Experimental results

Zn0.7Mg0.3TiO3 (ceramic, dielectric resonator material, microwave frequency) was studied experimentally, and its static permittivity equals 15.7. As measured, Ba0.95Ca0.05Ti0.92Zr0.08O3 (ceramic) is found to have a static permittivity of 2200. As measured, Ca0.73Nd0.27Ti0.73Al0.27O3 (ceramic, microwave frequency) is found to have a static permittivity of 45. FeCO3 (siderite, at about 100 MHz, in the basal plane) was studied experimentally, and its static permittivity equals 7.82. As measured, KH2PO4 (constant stress, in the basal plane) is found to have a static permittivity of 42. Ba2NaNb5O15 (orthorhombic, unclamped, along a) was studied experimentally, and its static permittivity equals 235. ZnS (clamped, component 11, at 10 kHz, 298 K) was studied experimentally, and its static permittivity equals 8.32. As measured, S (along c, 298 K) is found to have a static permittivity of 4.77. As measured, BaTiO3 (tetragonal, [111]-poled multidomain, 15 um domains, constant stress, along [111], 298 K) is found to have a static permittivity of 2186. As measured, Pb0.988(Ti0.48Zr0.52)0.976Nb0.024O3 (ceramic, perovskite, tetragonal, poled, clamped (constant strain), c = poling axis, along c) is found to have a static permittivity of 830. As measured, BeO (ceramic, at 1 MHz) is found to have a static permittivity of 6. As measured, SiO2 (amorphous, fused quartz, at 50 Hz, 298 K) is found to have a static permittivity of 4.2. As measured, NH4H2AsO4 (unclamped, along a) is found to have a static permittivity of 75. La0.5Ca0.5Zn0.25Ti0.75O3 (ceramic, perovskite, microwave frequency, approximate value) was studied experimentally, and its static permittivity equals 50. As measured, SiC (P63mc, 6H, low frequency) is found to have a static permittivity of 10.2. Li0.5Bi0.5MoO4 (ceramic, microwave frequency, sintered at 560 °C) was studied experimentally, and its static permittivity equals 44.4. As measured, BaNd2Ti5O14 (ceramic, at 5 GHz) is found to have a static permittivity of 83. SiC (approximate) was studied experimentally, and its static permittivity equals 9.8. ZnS (microwave, 35 GHz) was studied experimentally, and its static permittivity equals 8.35. HfO2 (film, crystalline anodic oxide on Hf) was studied experimentally, and its static permittivity equals 16. CaSO4 (powder, anhydrite, 60 Hz, 250 mesh powder in liquid) was studied experimentally, and its static permittivity equals 6.09. CaO was studied experimentally, and its static permittivity equals 11. As measured, Ta2O5 (amorphous, film, anodic oxide film) is found to have a static permittivity of 27. Ba4(La0.22Sm0.7Bi0.08)9.3333Ti18O54 (ceramic, at 4.38 GHz) was studied experimentally, and its static permittivity equals 99.